Experiment gives Cd3As2 (end point of linear alloy trend, 300 K) a gap (negative if inverted) of -0.2 eV.